Task: give the experimental result for SiC (ceramic, alpha, sintered, >98 wt% SiC, bulk density 3.14-3.18 g/cm3, 873 K).
Answer: thermal conductivity 49.4 W/(m K)